Laboratory data

composition & method & band gap [eV] \\
\hline
HgS (P3121, cinnabar (α)) & experiment & 2.1 \\
GaP0.73Sb0.27 (low-temperature luminescence peak, photoluminescence) & experiment & 1.4 \\
CuAlSe2 (I-42d, chalcopyrite) & experiment & 2.5 \\
Mg3Sb2 (α, 298 K) & experiment & 0.8 \\